Laboratory data

By experiment, one obtains for CsCl (isothermal) a bulk modulus of 18 GPa.
Measurements on C (Fd-3m, diamond, isotopically pure 12C) yield a bulk modulus of 443 GPa.
Measurements on Ca3Al2Si3O12 (grossular, 300 K) yield a bulk modulus of 167 GPa.
Measurements on Y (isothermal) yield a bulk modulus of 45 GPa.